| compound | elastic constant C12 [GPa], experimental |
|---|---|
| Pb0.9895Tl0.0105 (77 K) | 44.59 |
| H2O (hexagonal ice, 250 K) | 6.6 |
| Ni (fcc) | 154.4 |
| Ni (magnetic saturation field, 298 K) | 152 |
| CaO (Fm-3m, rock salt, 298 K) | 57.81 |
| CaMoO4 (I41/a, powellite, 298 K) | 65 |
| LiCl (Fm-3m, NaCl structure, adiabatic, 4.2 K) | 22.7 |
| CeIrIn5 (tetragonal, 295 K) | 41.3 |
| Al72Pd19.5Mn8.5 (icosahedral quasicrystal) | 72.4 |
| Fe (Im-3m, α (bcc), adiabatic, 298 K) | 135.6 |
| MgO (cubic, 298 K) | 95.36 |
| ZnSe (F-43m, zincblende, 298 K) | 53 |